Measured properties

[experimental] CeB6 (phase II to III transition at zero field): Néel temperature = 2.3 K
[experimental] Pr0.5Sr0.5MnO3 (antiferromagnetic to ferromagnetic metal transition, with structural change Fmmm to I4/mcm): Néel temperature = 140 K
[experimental] RbFeF3 (Pm-3m, cubic perovskite, approximate): Néel temperature = 102 K
[experimental] FeS (hexagonal): Néel temperature = 600 K
[experimental] NaMn7O12 (second transition, square-planar A'-site Mn ordering): Néel temperature = 90 K
[experimental] LaMnO3 (A-type antiferromagnetic order): Néel temperature = 140 K
[experimental] CeAs (Fm-3m, NaCl structure): Néel temperature = 8.2 K
[experimental] V2O3: Néel temperature = 170 K
[experimental] Tb (P63/mmc, hcp, helical antiferromagnet, ferromagnetic at lower temperature): Néel temperature = 230 K
[experimental] Ca(Fe0.5Sb0.5)O3 (perovskite): Néel temperature = 31 K
[experimental] CeNiGe2 (lower of two listed transitions): Néel temperature = 3 K
[experimental] Cu0.5Ga0.5Cr2Se4: Néel temperature = 7 K